Values from experiment

- MgAl2O4 (Fd-3m, at 589 nm, spinel, natural gem): refractive index (measured) 1.718
- NaCl (at 200 nm, halite): refractive index (measured) 1.82